Reported measurements

In the laboratory, LaSe shows a bulk modulus of 74 GPa. According to lab measurements, MgO (adiabatic, from single-crystal elastic constants, 360 K) has a bulk modulus of 154 GPa.